Experimental results

Experiment gives EuB6 (equals c12/(c11+c12), not polycrystal average, along [100], 200 K) a Poisson's ratio of 0.092.
Experiment gives SiO2 (amorphous, fused silica fibre) a Poisson's ratio of 0.14.
Experiment gives Ce (Fm-3m, γ, fcc, 298 K) a Poisson's ratio of 0.248.
Experiments find that SiC (ceramic, hot-pressed, 298 K) has a Poisson's ratio of 0.19.
Experiment gives Eu a Poisson's ratio of 0.17.
Experiment gives SiO2 (amorphous, film, TEOS-deposited oxide) a Poisson's ratio of 0.17.
Experiment gives TiB2 (ceramic, hot pressed) a Poisson's ratio of 0.11.
Experiment gives Fe (bcc) a Poisson's ratio of 0.28.
Experiments find that LiPO3 (amorphous, 293 K) has a Poisson's ratio of 0.28.
Experiment gives ZnO (P63mc, wurtzite, Voigt average from measured single-crystal stiffnesses) a Poisson's ratio of 0.35.
Experiment gives Ti (80 K) a Poisson's ratio of 0.303.
Experiment gives Cu (typical value for pipe material) a Poisson's ratio of 0.34.
Experiment gives Tb a Poisson's ratio of 0.261.
Experiments find that Cu (commercially pure, approximate) has a Poisson's ratio of 0.33.
Experiments find that Mg2Al4Si5O18 (ceramic, cordierite, dense ceramic) has a Poisson's ratio of 0.25.
Experiment gives Al (polycrystal, commercial purity, 298 K) a Poisson's ratio of 0.33.